Measured properties

Measurements on KMg3AlSi3O10F2 (fluorophlogopite 1M) yield a unit cell of a = 5.31 Å, b = 9.195 Å, c = 10.136 Å.

Measurements on PbI2 (P63mc, Cd(OH)Cl type (C27)) yield a unit cell of a = 4.557 Å, c = 13.958 Å.

Measurements on Rb3Cd2F7 (I4/mmm, Sr3Ti2O7 type) yield a unit cell of a = 4.403 Å, c = 22.71 Å.

By experiment, one obtains for KBr (Fm-3m, NaCl structure) a unit cell of a = 6.586 Å.

Measurements on P (α-white) yield a unit cell of a = 18.51 Å.

Measurements on Cu2GeSe3 (tetragonal, zincblende-like subcell, half the doubled c axis) yield a unit cell of c = 5.485 Å.

Measurements on HgCrO4(H2O)0.5 (monoclinic) yield a unit cell of a = 11.832 Å, b = 5.262 Å, c = 14.637 Å.

By experiment, one obtains for ThCu3Mn4O12 (Im-3) a unit cell of a = 7.359 Å.

By experiment, one obtains for Sb2ZnO4 (P42/mbc, Pb3O4 type) a unit cell of a = 8.491 Å, c = 5.92 Å.

By experiment, one obtains for YbAlMnO4 (R-3m, (1,1)-type) a unit cell of a = 3.447 Å, c = 24.97 Å.

Measurements on Ga1.24Y5Sb2.77 (orthorhombic) yield a unit cell of a = 7.963 Å, b = 15.175 Å, c = 7.979 Å.

Measurements on DyGa (TlI type, Amma setting) yield a unit cell of a = 4.067 Å, b = 4.3 Å, c = 10.89 Å.

By experiment, one obtains for YbFeZnO4 (R-3m, (1,1)-type) a unit cell of a = 3.425 Å.

By experiment, one obtains for FeNbO4 (P42/mnm, rutile type) a unit cell of a = 4.689 Å, c = 3.056 Å.

Measurements on Nb6Sn5 (orthorhombic) yield a unit cell of a = 5.655 Å, b = 9.204 Å, c = 16.814 Å.

By experiment, one obtains for La0.9Ce0.1Si3N5 (powder, orthorhombic) a unit cell of a = 4.808 Å, b = 7.837 Å, c = 11.257 Å.

By experiment, one obtains for Cu2MnGeS4 (orthorhombic) a unit cell of b = 6.527 Å.

Measurements on AgGaGeS4 (orthorhombic) yield a unit cell of c = 6.884 Å.

By experiment, one obtains for SmOI (P4/nmm, powder, PbFCl type) a unit cell of a = 4.008 Å, c = 9.192 Å.

Measurements on SrTiO3 (cubic perovskite, bulk) yield a unit cell of a = 3.905 Å.

By experiment, one obtains for YB6 (cubic, CsCl type) a unit cell of a = 4.113 Å.

By experiment, one obtains for BaTiO3 (Pm-3m, cubic perovskite, 473 K) a unit cell of a = 4.01 Å.

Measurements on W (Im-3m, bcc (A2)) yield a unit cell of a = 3.157 Å.

Measurements on Na7Zr6F31 (hexagonal axes) yield a unit cell of a = 13.8 Å, c = 9.42 Å.

Measurements on MnTb2S4 (orthorhombic) yield a unit cell of a = 12.63 Å, b = 12.76 Å, c = 3.78 Å.

Measurements on HoBr3(H2O)6 (monoclinic) yield a unit cell of a = 9.937 Å, b = 6.717 Å, c = 8.085 Å.

Measurements on Hg0.8Nb0.2Ba2CuO4.3 yield a unit cell of a = 3.885 Å, c = 9.461 Å.

By experiment, one obtains for Na2TbO3 (Fm-3m, disordered NaCl type) a unit cell of a = 4.74 Å.

Measurements on Pb2Sr2YCu3O8 yield a unit cell of a = 5.402 Å, b = 5.433 Å, c = 15.739 Å.

Measurements on Ca6Y4Si4P2O24(OH)2 (apatite) yield a unit cell of a = 9.39 Å, c = 6.83 Å.

Measurements on TlGa(SO4)2(H2O)12 (alum) yield a unit cell of a = 12.283 Å.

By experiment, one obtains for NaNH2BH3 (powder, 298 K) a unit cell of a = 7.469 Å, b = 14.655 Å, c = 5.653 Å.